According to lab measurements, O (Pm-3n, γ, solid oxygen, below -218.79 C) has a unit cell of a = 6.83 Å.
In the laboratory, ZrI4 (γ, triclinic, I-centred cell) shows a unit cell of a = 8.348 Å, b = 8.343 Å, c = 23.28 Å.
In the laboratory, (NH4)2S2O8 shows a unit cell of a = 7.83 Å, b = 8.04 Å, c = 6.13 Å.
In the laboratory, W2B (tetragonal) shows a unit cell of a = 5.564 Å.
In the laboratory, Ti0.67Fe0.33Os2RhB2 (P-62m, 298 K) shows a unit cell of a = 8.815 Å, c = 3.028 Å.
According to lab measurements, Ca4(PO4)2O (monoclinic (hilgenstockite), 298 K) has a unit cell of a = 7.023 Å, b = 11.986 Å, c = 9.473 Å.
In the laboratory, NaZn2(BH4)5 (powder, P21/c, 298 K) shows a unit cell of a = 9.397 Å, b = 16.635 Å, c = 9.136 Å.
In the laboratory, TmAl (polycrystal, DyAl type) shows a unit cell of a = 5.77 Å, b = 11.24 Å, c = 5.56 Å.